Measured properties

Experiments find that TlBa2Ca3Cu4O11 (1234, ideal formula) has a superconducting temperature of 122 K.
Experiment gives YbBa2Cu3O7 (ceramic, zero resistivity, sintered at 890 C, oxygen content nominal (7-delta)) a superconducting temperature of 90 K.
Experiments find that Ba6Si25 (clathrate-IX) has a superconducting temperature of 1.6 K.
Experiments find that Re3Si5Y2 (Sc2Fe3Si5 type) has a superconducting temperature of 1.8 K.
Experiment gives HgBa2Ca2Cu3O8 (oxygen content variable, O8-x with x 0 to 0.35) a superconducting temperature of 133 K.
Experiments find that Y0.5Sm0.5SrBaCu3O6.94 (polycrystal, orthorhombic perovskite, oxygen-annealed only) has a superconducting temperature of 81 K.
Experiment gives Nd1.865Ce0.135CuO4 (film, completion of transition, (001) film on SrTiO3, optimally annealed) a superconducting temperature of 9.6 K.
Experiments find that SnAs (Fm-3m, NaCl structure) has a superconducting temperature of 3.5 K.
Experiment gives Pb0.18Bi0.82 (metastable intermediate phase, transformation at 195 K) a superconducting temperature of 4.9 K.
Experiments find that Sc0.21Zr0.21Nb0.21Rh0.185Pd0.185 (Pm-3m, CsCl type) has a superconducting temperature of 7.5 K.
Experiment gives MgB1.9C0.1 (5% C substituted for B) a superconducting temperature of 35 K.
Experiment gives La1.15Ba1.85Cu3O7.3 (La-123, approximate) a superconducting temperature of 60 K.
Experiments find that La1.85Sr0.15Cu0.99Cd0.01O4 (onset, oxygen content 4-y) has a superconducting temperature of 37 K.
Experiments find that Bi2Sr2CaCu2O8 (optimal doping) has a superconducting temperature of 85 K.
Experiments find that Ti0.975Cr0.025 (α^m (martensite), as-cast) has a superconducting temperature of 3.5 K.
Experiment gives Tl0.5Pb0.5Sr2Ca2Cu3O9 (P4/mmm, tetragonal) a superconducting temperature of 118 K.
Experiment gives TlBa2Ca4Cu5O12.5 a superconducting temperature of 117 K.
Experiments find that Gd1.2Mo6Se8 (Chevrel phase, rhombohedral) has a superconducting temperature of 5.6 K.
Experiments find that AuSb2 (Pa-3, C2) has a superconducting temperature of 0.58 K.
Experiment gives Nd1.85Ce0.15CuO4 (n-doped, approximate) a superconducting temperature of 25 K.
Experiments find that YBa2Cu3O6.93 (123, optimal oxygen content) has a superconducting temperature of 92 K.
Experiment gives La1.85Sr0.15CuO4 (approximate, optimal doping) a superconducting temperature of 40 K.
Experiments find that (Sr0.8Ca0.2)0.9Nd0.1CuO2 (P4/mmm, ceramic, infinite-layer, diamagnetic onset) has a superconducting temperature of 33 K.
Experiments find that TlSr2Y0.5Ca0.5Cu2O7 (approximate maximum value) has a superconducting temperature of 90 K.